Laboratory data

[experimental] Cu3ScSe3 (trigonal, Cu2Gd2/3Se2 type): unit cell = a = 3.898 Å, c = 6.267 Å
[experimental] Ag6Hg0.82GeS5.82 (cubic): unit cell = a = 10.555 Å
[experimental] NiCO3 (R-3c, calcite type, 299 K): unit cell = a = 4.598 Å, c = 14.723 Å
[experimental] HoCo3B2 (P6/mmm, 298 K): unit cell = c = 3.029 Å
[experimental] YB2 (P6/mmm, AlB2 type): unit cell = a = 3.298 Å
[experimental] Ag2MnSnS4 (monoclinic): unit cell = c = 8.222 Å
[experimental] CuTiZr(PO4)3 (powder, sintered at 1300 °C in argon): unit cell = a = 8.686 Å, c = 21.762 Å
[experimental] CuSO4(H2O)5 (chalcanthite): unit cell = a = 6.12 Å, b = 10.7 Å, c = 5.97 Å
[experimental] RhSi (P213, FeSi type (B20)): unit cell = a = 4.676 Å
[experimental] CoY2Co2Ge3O12 (Ia-3d, garnet): unit cell = a = 12.3 Å
[experimental] Th0.96Ce0.04O2 (Fm-3m, powder, fluorite, 293 K): unit cell = a = 5.591 Å
[experimental] PuZn2 (Fd-3m, MgCu2 type): unit cell = a = 7.76 Å